Reported measurements

In the laboratory, HfC0.968 (350 ppm Zr, uncorrected, 298.15 K) shows a standard entropy of 9.431 cal/(mol K).
In the laboratory, MnSn2 (298 K) shows a standard entropy of 31.28 cal/(mol K).
According to lab measurements, Sn (298 K) has a standard entropy of 12.24 cal/(mol K).
In the laboratory, FeTe0.9 (298 K) shows a standard entropy of 19.15 cal/(mol K).
In the laboratory, ZrSiO4 (tetragonal, 298 K) shows a standard entropy of 20.2 cal/(mol K).
In the laboratory, FeCr2O4 (298 K) shows a standard entropy of 35.1 cal/(mol K).
In the laboratory, C (graphite, 298 K) shows a standard entropy of 1.3 cal/(mol K).
According to lab measurements, Fe2TiO5 (298 K) has a standard entropy of 37.4 cal/(mol K).